Laboratory data

When Fe2O3 (γ) is measured, the saturation magnetisation is 0.503 T. Researchers measured Ni0.78Fe0.22 (fcc, 290 K) and found that its saturation magnetisation is 1.01 T. Researchers measured Fe0.942Si0.058 (polycrystal, textured sheet) and found that its saturation magnetisation is 2 T. When CuFe2O4 (slow-cooled, 0 K) is measured, the saturation magnetisation is 0.201 T.